## Na2O
Experimental results
melting point: 1132 °C

## Mo
Experimental results
melting point: 2624 °C

## Fe2Nb
Experimental results
melting point: 1630 °C

## B2O3
Experimental results
melting point: 450 °C

## MgSiO3 (pyroxene)
Experimental results
melting point: 1577 °C

## Sb4O6
Experimental results
melting point: 655 °C

## ZrCl4 (above sublimation point, under pressure)
Experimental results
melting point: 437 °C

## PbBr2 (PbCl2 type)
Experimental results
melting point: 373 °C

## Bi2Te2S (tetradymite)
Experimental results
melting point: 600 °C

## Nb4Si (incongruent (peritectic formation suggested))
Experimental results
melting point: 1930 °C

## KGaP2O7 (approximate)
Experimental results
melting point: 930 °C

## MoC
Experimental results
melting point: 2692 °C